Reported measurements

- InAs (Zn and S co-doped, Zn/S = 1:3, for Zn + S, 1073 K): solid solubility (lab-measured) 4.3e+20 per cm³
- InP (for Cd, 923 K): solid solubility (lab-measured) 8.8e+18 per cm³
- Si (maximum, for B): solid solubility (lab-measured) 2.5e+20 per cm³
- InP (for Co, 1223 K): solid solubility (lab-measured) 1.2e+17 per cm³
- Si (heavily P-doped, 1e20 cm-3, for Co, 973 K): solid solubility (lab-measured) 1.8e+15 per cm³
- GaAs (melt-grown, for S): solid solubility (lab-measured) 4e+18 per cm³
- SiC (P63mc, (0001) face, 6H, silicon face, for Ga, 2498 K): solid solubility (lab-measured) 1.9e+19 per cm³
- Si (for B, 1373 K): solid solubility (lab-measured) 2.5e+20 per cm³
- Ge (maximum, for Au, 1131 K): solid solubility (lab-measured) 1.5e+17 per cm³
- InAs (co-doped, Zn/S = 1:1, for Zn+S, 973 K): solid solubility (lab-measured) 6.1e+20 per cm³
- Ge (maximum, for In): solid solubility (lab-measured) 6e+18 per cm³
- Ge (maximum, for Au): solid solubility (lab-measured) 2e+16 per cm³
- Cu2ZnSnSe4 (powder, monograin powder grown in molten KI, for K): solid solubility (lab-measured) 5.5e+17 per cm³
- Si (total Fe content, quenched samples, for Fe, 1473 K): solid solubility (lab-measured) 1.5e+16 per cm³
- Si (doped with 2e19 cm-3 B, for Mn, 973 K): solid solubility (lab-measured) 1.6e+13 per cm³
- Si (for Mn, 1373 K): solid solubility (lab-measured) 3e+15 per cm³
- GaAs (approximate solubility limit, for Cd): solid solubility (lab-measured) 2e+19 per cm³
- Si (maximum equilibrium, for Sb): solid solubility (lab-measured) 7e+19 per cm³
- GaAs (film, electrically active limit, MBE-grown, for Si, 853 K): solid solubility (lab-measured) 5.6e+18 per cm³
- Ge (maximum, for Ga, 943 K): solid solubility (lab-measured) 4.9e+20 per cm³
- Ge (for Sb, 1073 K): solid solubility (lab-measured) 1.3e+19 per cm³
- Si (intrinsic at diffusion temperature, for Cu, 773 K): solid solubility (lab-measured) 1.2e+14 per cm³
- Si (saturation density of phosphorus, for P, 1073 K): solid solubility (lab-measured) 3e+20 per cm³
- Si (doped with 2e19 cm-3 B, for Mn, 1127 K): solid solubility (lab-measured) 3.1e+13 per cm³
- Si (for Li, 1473 K): solid solubility (lab-measured) 7e+19 per cm³
- Si (for Ga): solid solubility (lab-measured) 4e+19 per cm³
- Si (maximum, for Sn): solid solubility (lab-measured) 5e+19 per cm³
- Si (near melting point, approximate, from Arrhenius fit to measurements, for H): solid solubility (lab-measured) 4e+16 per cm³
- SiC (solubility limit, for Ga): solid solubility (lab-measured) 2.8e+18 per cm³
- Si (for N, 1673 K): solid solubility (lab-measured) 4.5e+15 per cm³
- Si (for O): solid solubility (lab-measured) 2.7e+18 per cm³